Values from experiment

Experiment gives Li2S (cubic) a standard entropy of 63 J/(mol K). Experiments find that Ca(OH)2 (P-3m1, portlandite, 298 K) has a standard entropy of 83.39 J/(mol K).